Reported measurements

composition & method & activation energy of diffusion [eV] \\
\hline
Si (neutral-vacancy component, for Sb) & experiment & 3.65 \\
Mo (for P, 2273 to 2493 K) & experiment & 3.4908 \\